formula & method & elastic constant C46 [GPa] \\
\hline
CaAl2Si2O8 (anorthite, treated as monoclinic, 298 K) & experiment & -1 \\
SiO2 (coesite) & experiment & 10 \\
CaMgSi2O6 (diopside) & experiment & 7 \\
CaSO4(H2O)2 (gypsum) & experiment & -1.55 \\
Na0.396K0.005Mg0.537Ca0.550Fe0.072Cr0.022Ti0.007Mn0.001Al0.433Si1.971O6 (omphacite, hydrous, ~710 ppm water, 298 K) & experiment & 8.7 \\
LiAlSi2O6 (spodumene, 298 K) & experiment & -7.1 \\